composition & method & unit cell \\
\hline
USb (Fm-3m, NaCl structure) & experiment & a = 6.197 Å \\
Sc7Mn5.3Ge8.7 (Sc7Cr4.8Si9.2 type) & experiment & a = 9.951 Å, c = 14.168 Å \\
RbI (Fm-3m, rock-salt) & experiment & a = 7.341 Å \\
Tl2O3 (cubic) & experiment & a = 10.591 Å \\
Mg2Si (Fm-3m, CaF2 type, 300 K) & experiment & a = 6.351 Å \\
YBa2Cu3O7 (orthorhombic, oxygen content 7-delta) & experiment & a = 3.8 Å, b = 3.9 Å, c = 11.7 Å \\
MnCr2S4 (Fd-3m, H1_1 (spinel type)) & experiment & a = 10.07 Å \\
La (hex, 298 K) & experiment & a = 3.77 Å \\
V9O17 (triclinic, P-1 cell, 298 K) & experiment & a = 5.418 Å, b = 7.009 Å, c = 45.213 Å \\
WC (hexagonal) & experiment & a = 2.916 Å, c = 2.844 Å \\
Cd2Te3O9 (monoclinic) & experiment & a = 9.304 Å, b = 7.32 Å, c = 13.248 Å \\
Ti0.815W0.185B2 (ceramic, composition by EDX, 298 K) & experiment & a = 3.035 Å, c = 3.212 Å \\
Hf (Im-3m, bcc (A2), high-temperature phase, above 2013 K) & experiment & a = 3.61 Å \\
Al2Si4O10(OH)2 (pyrophyllite) & experiment & a = 5.16 Å, b = 8.96 Å, c = 9.35 Å \\
Tm (α, hP2, 298 K) & experiment & c = 5.554 Å \\
RhPS (pyrite type, 298 K) & experiment & a = 5.64 Å \\
Mn2P2O7 & experiment & a = 6.635 Å, b = 8.584 Å, c = 4.546 Å \\
PrO2 (Fm-3m, C1, cubic) & experiment & a = 5.41 Å \\
Pu2C3 (cubic, carbon-deficient) & experiment & a = 8.132 Å \\
InN (P63mc, wurtzite, 77 K) & experiment & a = 3.543 Å, c = 5.703 Å \\
BaTiO3 (cubic, 393 K) & experiment & a = 4.01 Å \\
NiS2 (Pa-3, vaesite, pyrite type) & experiment & a = 5.679 Å \\
Ho (hexagonal) & experiment & a = 3.577 Å, c = 5.619 Å \\
CuInSe2 (F-43m, zincblende (high-temperature)) & experiment & a = 5.8 Å \\
HoMnO3 (P63cm, hexagonal) & experiment & a = 6.142 Å, c = 11.42 Å \\
Cd3Sc2Ge3O12 (Ia-3d, garnet) & experiment & a = 12.458 Å \\
Ca2LaFe3O8 (orthorhombic vacancy-ordered perovskite) & experiment & a = 5.464 Å, b = 11.293 Å, c = 5.563 Å \\
Co2C (orthorhombic) & experiment & a = 2.91 Å, b = 4.469 Å \\
Tl2CrF5(H2O) (K2PtCl6 type) & experiment & a = 8.41 Å \\
Bi2Fe4O9 (orthorhombic) & experiment & a = 7.965 Å, b = 8.44 Å, c = 5.994 Å \\
YB12 (cubic) & experiment & a = 7.5 Å \\
Li2Eu5O8 (β, A2_1am setting) & experiment & a = 13.152 Å, b = 17.137 Å, c = 3.545 Å \\